Values from experiment

In the laboratory, FeNb0.6W0.4O4 (intermediate-valence Fe doublet, relative to Rh matrix, for Fe, 300 K) shows an isomer shift of 0.55 mm/s. In the laboratory, FeTiH1.7 (γ, relative to metallic Fe, for Fe) shows an isomer shift of 0.27 mm/s. In the laboratory, SnF2 (relative to SnO2; center shift, for Sn, 77 K) shows an isomer shift of 3.67 mm/s. According to lab measurements, KIO4 (127I, relative to ZnTe, for I, 20 K) has an isomer shift of 0.68 mm/s. According to lab measurements, K2CaFe(NO2)6 (centre shift relative to sodium nitroprusside, low-spin Fe(II), for Fe, 298 K) has an isomer shift of 0.55 mm/s. In the laboratory, Te (trigonal, dilute 129I probe from Te parent, relative to Na129I, for I) shows an isomer shift of 1.16 mm/s. According to lab measurements, Fe (Fm-3m, powder, fcc γ, relative to α-Fe at room temperature; γ-Fe phase in ball-milled Cu-30 at% Fe, for Fe, 298 K) has an isomer shift of -0.06 mm/s. According to lab measurements, MnTe (against 125I/Cu, for Te, 82 K) has an isomer shift of 0.2 mm/s. According to lab measurements, K2TeO4 (against 125I/Cu, for Te, 78 K) has an isomer shift of -0.98 mm/s. According to lab measurements, WO3 (against W metal at 10 K, 100.1 keV transition, for W, 10 K) has an isomer shift of -0.031 mm/s. In the laboratory, KGdFe(CN)6(H2O)3 (relative to 155Eu/154SmPd3 source at 12 K, for Gd, 12 K) shows an isomer shift of 0.59 mm/s. In the laboratory, Fe2O3 (Ia-3, powder, β, bixbyite, against metallic iron, for Fe, 298 K) shows an isomer shift of 0.36 mm/s. According to lab measurements, Fe3O4 (film, magnetite, against alpha-Fe, higher-field sextet, sample A1, for Fe, 298 K) has an isomer shift of 0.28 mm/s. According to lab measurements, SnCl4 (relative to beta-Sn, for Sn) has an isomer shift of -2 mm/s. According to lab measurements, Fe2GeO4 (relative to stainless steel, octahedral Fe2+, includes second-order Doppler shift, for Fe) has an isomer shift of 1.2 mm/s. According to lab measurements, Fe (γ (fcc), relative to bulk alpha-iron, for Fe) has an isomer shift of -0.08 mm/s. According to lab measurements, Fe3(PO4)2(H2O)8 (relative to alpha-Fe; site with 2.50 mm/s splitting, for Fe, 298 K) has an isomer shift of 1.21 mm/s. According to lab measurements, Os (189Os 69.6 keV transition, relative to 189Ir metal source, for Os) has an isomer shift of 0.008 mm/s. According to lab measurements, AlFeF5(H2O)2 (Fe2+ site, relative to metallic iron at RT, for Fe, 293 K) has an isomer shift of 1.35 mm/s. According to lab measurements, SnSe (relative to SnO2, for Sn) has an isomer shift of 3.4 mm/s. In the laboratory, Al2O3 (corundum, Fe3+ dopant in Al2O3, relative to Fe foil, for Fe) shows an isomer shift of 0.3 mm/s. According to lab measurements, SmRu2 (powder, relative to Ru metal, for Ru, 4.2 K) has an isomer shift of 0.02 mm/s. In the laboratory, SnS (relative to BaSnO3, for Sn, 78 K) shows an isomer shift of 3.29 mm/s. According to lab measurements, KAu(CN)4 (relative to 197Pt/Pt source, liquid helium temperature, for Au) has an isomer shift of 4.1 mm/s. In the laboratory, Na2TeO4 (against 125I/Cu, for Te, 80 K) shows an isomer shift of -0.95 mm/s. According to lab measurements, Fe2O3 (α, relative to sodium nitroprusside (SNP), for Fe) has an isomer shift of 0.61 mm/s. In the laboratory, Fe(CNH)4(CN)2 (centre shift relative to sodium nitroprusside, low-spin Fe(II), for Fe) shows an isomer shift of 0.16 mm/s. According to lab measurements, LiFePO4 (triphylite, Fe2+ at Fe site, natural sample with 92% area, relative to room-temperature alpha-Fe, for Fe) has an isomer shift of 1.24 mm/s. In the laboratory, SrFe6Cr6O19 (2b site, relative to Rh, paramagnetic, for Fe, 489 K) shows an isomer shift of 0.03 mm/s. In the laboratory, FeH3(PO4)2(H2O)2.5 (powder, relative to iron metal, for Fe, 80 K) shows an isomer shift of 0.49 mm/s. According to lab measurements, PrCo3FeB (6i site, relative to RhFe, for Fe, 298 K) has an isomer shift of -0.074 mm/s. According to lab measurements, Fe2O3 (R-3c, powder, hematite, relative to alpha-Fe, natural sample, for Fe, 110 K) has an isomer shift of 0.48 mm/s.